Values from experiment

Sr0.75Ba0.25Nb2O6 (at 633 nm, tetragonal 4mm, rc = r33 - (no/ne)^3 r13, clamped) was studied experimentally, and its Pockels coefficient equals 1090 pm/V.
LiNbO3 (R3c, at 633 nm, r22, clamped, congruent composition) was studied experimentally, and its Pockels coefficient equals 3.4 pm/V.
SiO2 (quartz, r11 = -r21 = -r62) was studied experimentally, and its Pockels coefficient equals 0.29 pm/V.
GaAs (cubic -43m, r41, clamped) was studied experimentally, and its Pockels coefficient equals 1.2 pm/V.
As measured, LiNbO3 (at 1320 nm, r33, unclamped, congruent, 10 mol% MgO doped) is found to have a Pockels coefficient of 34.1 pm/V.
CsH2AsO4 (r63, unclamped) was studied experimentally, and its Pockels coefficient equals 18.6 pm/V.
As measured, LiNbO3 (at 1152.3 nm, r33, clamped, 298 K) is found to have a Pockels coefficient of 27.2 pm/V.
ZnO (at 3390 nm, wurtzite, r33, clamped) was studied experimentally, and its Pockels coefficient equals 1.9 pm/V.
As measured, Ba2NaNb5O15 (r33) is found to have a Pockels coefficient of 48 pm/V.
As measured, SiO2 (at 633 nm, α-quartz, r11, unclamped) is found to have a Pockels coefficient of -0.5 pm/V.
As measured, GaAs (largest coefficient) is found to have a Pockels coefficient of 1.4 pm/V.
As measured, CdS (at 589 nm, hexagonal (6mm), effective coefficient rc, unclamped) is found to have a Pockels coefficient of 4 pm/V.